Measured properties

Q: What Vickers hardness has been measured for ZrO2 (ceramic, engineering ceramic)?
A: 1120 kgf/mm².